Values from experiment

compound, source, density [kg/m³]
"HYSiO4 (P21/c, tombarthite)", experimental, 3510